Values from experiment

[experimental] La4Ba2Cu2O10: Curie temperature = 5.2 K
[experimental] Fe2O3 (powder, γ (maghemite)): Curie temperature = 860 K
[experimental] La0.75Ba0.25Mn0.75Ti0.25O3 (practically independent of composition): Curie temperature = 140 K
[experimental] Er (ferromagnetic to antiferromagnetic transition, not to paramagnetic): Curie temperature = 20 K
[experimental] CuFe2O4 (approximate): Curie temperature = 723 K
[experimental] Pd0.9922Fe0.0078: Curie temperature = 32.6 K
[experimental] La0.67Ca0.33MnO3 (approximate value, x about 1/3): Curie temperature = 280 K
[experimental] Ho (onset of ferromagnetic c-axis component): Curie temperature = 20 K
[experimental] MnCoGe (P63/mmc, Ni2In type): Curie temperature = 260 K
[experimental] Ba2FeMoO6 (double perovskite): Curie temperature = 367 K
[experimental] GdNi2 (polycrystal): Curie temperature = 72.5 K
[experimental] Y2.07Gd0.9Dy0.03Fe5O12 (polycrystal, garnet): Curie temperature = 560 K
[experimental] CoS2: Curie temperature = 130 K
[experimental] GdFe10Cr2 (I4/mmm, ThMn12 type): Curie temperature = 580 K
[experimental] CrI3 (two-dimensional crystal): Curie temperature = 45 K
[experimental] Pd0.95Ni0.05 (polycrystal, hydrogen-free, arc melted): Curie temperature = 62.7 K